[lab-measured] Ba3(CrO4)2 (for Cr): effective paramagnetic moment = 1.71 μB
[lab-measured] GdNiSi (Pnma, TiNiSi type, for Gd): effective paramagnetic moment = 8.12 μB
[lab-measured] Li0.973Ni1.027O2 (nominal LiNiO2, average over Ni3+ and Ni2+, for Ni, 50 to 298 K): effective paramagnetic moment = 1.81 μB
[lab-measured] OsI3 (amorphous, at room temperature, not Curie-Weiss fit, for Os, 298 K): effective paramagnetic moment = 1.8 μB
[lab-measured] TmAs (Fm-3m, NaCl type, for Tm): effective paramagnetic moment = 7.6 μB
[lab-measured] K4Mn(CN)6(H2O)3 (low spin, for Mn): effective paramagnetic moment = 2.2 μB
[lab-measured] Gd (for Gd): effective paramagnetic moment = 7.946 μB
[lab-measured] EuFe4Sb12 (filled skutterudite, per formula unit, includes any Fe contribution, for Eu): effective paramagnetic moment = 7.3 μB
[lab-measured] PrRu4As12 (Im-3, filled skutterudite, for Pr): effective paramagnetic moment = 3.3 μB
[lab-measured] PrFe4P12 (Im-3, filled skutterudite, for Pr): effective paramagnetic moment = 3.63 μB
[lab-measured] MoO2Cl (approximate, temperature-independent moment, for Mo): effective paramagnetic moment = 0.8 μB
[lab-measured] Tb0.4Gd0.6Al2 (average over both rare earths): effective paramagnetic moment = 8.69 μB
[lab-measured] K3NiF6 (cubic, α-K3FeF6 type, for Ni, 294 K): effective paramagnetic moment = 2.54 μB
[lab-measured] LiFePO4 (powder, for Fe): effective paramagnetic moment = 5.22 μB
[lab-measured] CeAu2Si2 (for Ce): effective paramagnetic moment = 2.43 μB
[lab-measured] DyRh4B4 (I4/mmm, body-centred tetragonal, high-pressure synthesised, for Dy): effective paramagnetic moment = 9.5 μB
[lab-measured] NH4VF4(H2O)2 (approximate value common to the series, for V, 298 K): effective paramagnetic moment = 2.8 μB
[lab-measured] ErCd (Pm-3m, CsCl type, sample with excess rare earth, for Er): effective paramagnetic moment = 9.2 μB
[lab-measured] Pr (polycrystal, Curie-Weiss fit above about 100 K, for Pr): effective paramagnetic moment = 3.56 μB
[lab-measured] K3CoO4 (undiluted, oxygen content approximate, for Co, 193 K): effective paramagnetic moment = 1.7 μB
[lab-measured] NiAl (Pm-3m, CsCl type, dilute Fe impurities in NiAl, per Fe impurity, for Fe): effective paramagnetic moment = 4.9 μB
[lab-measured] CeAg2In (Fm-3m, L2_1 (Heusler), for Ce): effective paramagnetic moment = 2.54 μB
[lab-measured] Ni0.1006Mg0.8994O (powder, rock-salt, high-surface-area powder outgassed at 800 C, temperature-independent term subtracted, for Ni, 77 to 373 K): effective paramagnetic moment = 3.25 μB
[lab-measured] MnTe (hexagonal, for Mn): effective paramagnetic moment = 6 μB
[lab-measured] Tb4O7 (for Tb, 296 K): effective paramagnetic moment = 8.7 μB
[lab-measured] UNi2 (P63/mmc, MgZn2 type, for U): effective paramagnetic moment = 2.5 μB
[lab-measured] ErS (for Er): effective paramagnetic moment = 9.09 μB
[lab-measured] ErAl2 (Fd-3m, C15, for Er): effective paramagnetic moment = 9.56 μB
[lab-measured] CrMo2S4 (monoclinic, for Cr): effective paramagnetic moment = 4.9 μB
[lab-measured] K4Mn(CN)6(H2O)3 (low-spin Mn(II), for Mn): effective paramagnetic moment = 2.18 μB
[lab-measured] Dy (powder, from Curie-Weiss region at higher temperatures, for Dy): effective paramagnetic moment = 10.9 μB
[lab-measured] CoRh2O4 (Fd-3m, spinel, quenched from 1273 K, for Co): effective paramagnetic moment = 4.55 μB